Band gap
- Ba2SnSe3F2: 2.49 eV
- BaGa2Sb2: 0.35 eV